Laboratory data

Researchers measured Bi2Te3 and found that its electron mobility is 600 cm²/(V s).